In the laboratory, CsLu(SO4)2(H2O)4 (P21/c, at 665 nm, middle principal value) shows a refractive index of 1.544.
In the laboratory, Ge (298 K) shows a refractive index of 3.99.
In the laboratory, Ca4Mg(AsB6O11(OH)6)2(H2O)14 (P21/c, at 589 nm, teruggite, least principal value) shows a refractive index of 1.526.
In the laboratory, MgF2 (anisotropic crystal) shows a refractive index of 1.38.